Some typical values of the gap are 6.5 eV for yttrium aluminum garnet (Y3Al5O12) and 8.0 eV for lithium oxide (Li2O).